Measured properties

formula & method & activation energy of diffusion [eV] \\
\hline
Fe (fcc, self-diffusion, for Fe) & experiment & 2.8958 \\
CdTe (condition labelled II, undefined, for In, 773 to 1123 K) & experiment & 1.15 \\
KBr (without irradiation, for Al, 673 to 923 K) & experiment & 0.61 \\
Si (low dopant concentration, oxide source, for P) & experiment & 3.69 \\